{"formula": "Gd (P63/mmc, hcp, 298 to 773 K)", "source": "measured", "linear thermal expansion coefficient [10⁻⁶/K]": 6.74}
{"formula": "LaB6 (298 K)", "source": "measured", "linear thermal expansion coefficient [10⁻⁶/K]": 5.6}
{"formula": "LaCr0.9Ni0.1O3 (ceramic)", "source": "measured", "linear thermal expansion coefficient [10⁻⁶/K]": 10.1}
{"formula": "U (orthorhombic, 30 to 600 K)", "source": "measured", "linear thermal expansion coefficient [10⁻⁶/K]": 14.2}
{"formula": "SiO2 (amorphous, average)", "source": "measured", "linear thermal expansion coefficient [10⁻⁶/K]": 0.5}
{"formula": "Cr2AlC (polycrystal, 211 MAX phase)", "source": "measured", "linear thermal expansion coefficient [10⁻⁶/K]": 13}
{"formula": "ScSi (293 to 853 K)", "source": "measured", "linear thermal expansion coefficient [10⁻⁶/K]": 9.4}
{"formula": "Ni (4 K)", "source": "measured", "linear thermal expansion coefficient [10⁻⁶/K]": 0.017}
{"formula": "SiO2 (tridymite, well-ordered tridymite S, untreated, mean over axes, 573 to 733 K)", "source": "measured", "linear thermal expansion coefficient [10⁻⁶/K]": 15}
{"formula": "In (in the basal plane, 298 K)", "source": "measured", "linear thermal expansion coefficient [10⁻⁶/K]": 50}
{"formula": "Ta (293 to 1773 K)", "source": "measured", "linear thermal expansion coefficient [10⁻⁶/K]": 8}
{"formula": "Zr (P63/mmc, α (hcp), commercially pure grade 702, may contain Hf, 298 K)", "source": "measured", "linear thermal expansion coefficient [10⁻⁶/K]": 5.89}